Reported measurements

Experiments find that MnFe2O4 (jacobsite, mineral, radio to microwave frequency) has a static permittivity of 15.
Experiments find that CrTaO4 (ceramic, at 4 GHz) has a static permittivity of 9.7.
Experiment gives La3Ga5SiO14 (langasite, along a) a static permittivity of 19.62.
Experiments find that KB5O8(H2O)4 (orthorhombic, eps11, constant strain, along X) has a static permittivity of 5.5.
Experiment gives Pb2WO5 (ceramic, microwave frequency) a static permittivity of 16.4.
Experiments find that Ti2O3 (along c) has a static permittivity of 44.1.
Experiments find that SiC (P63mc, 4H, at 100 kHz to 1 MHz, along c, 298 K) has a static permittivity of 10.32.
Experiment gives KCl (sylvite, static (infinite wavelength)) a static permittivity of 4.94.
Experiments find that LiNbO3 (trigonal, unclamped, in the basal plane) has a static permittivity of 84.
Experiments find that CaMg(CO3)2 (dolomite, at 75 cm wavelength, in the basal plane) has a static permittivity of 7.8.
Experiment gives Al2O3 (film, wet-chemically formed film) a static permittivity of 10.
Experiment gives CaCoSi2O6 (C2/c, ceramic, monoclinic C2/c, at 8-12 GHz, corrected for porosity) a static permittivity of 8.5.
Experiments find that (Pb(Zn0.3333Nb0.6667)O3)0.92(PbTiO3)0.08 (clamped (constant strain), poled along pseudocubic [001], along a) has a static permittivity of 2720.
Experiment gives (Pb0.40Ca0.60)(Ca0.33Nb0.67)O3 (ceramic, perovskite, at microwave frequencies, over 94% dense) a static permittivity of 55.75.
Experiments find that Pb(Mg0.2233Nb0.4467Ti0.33)O3 (film, clamped, eps33, single-crystal film on MgO) has a static permittivity of 500.
Experiments find that Bi0.69Ba0.31Fe0.69Ti0.31O3 (at 1 kHz, Mn doped) has a static permittivity of 704.
Experiments find that Eu2BaCu0.25Zn0.75O5 (ceramic, microwave frequency (GHz)) has a static permittivity of 17.2.
Experiments find that ZnO (film, clamped, along c) has a static permittivity of 8.8.
Experiments find that Pb(Ti0.46Zr0.54)O3 (ceramic, perovskite, rhombohedral, poled, free (constant stress), perpendicular to poling axis, in the basal plane) has a static permittivity of 990.
Experiment gives Ba(CoTi)1.2Fe9.6O19 (ceramic, M-type hexaferrite, at 10 MHz, 3 wt% Bi2O3 and 0.50 wt% Nb2O5 additives, 4.7% porosity) a static permittivity of 18.3.
Experiment gives AlN (gate dielectric) a static permittivity of 9.
Experiment gives CuO (film, anodic passive film on the metal) a static permittivity of 18.
Experiments find that CdS (along a) has a static permittivity of 9.35.
Experiments find that CdSe (P63mc, wurtzite, in the basal plane) has a static permittivity of 9.3.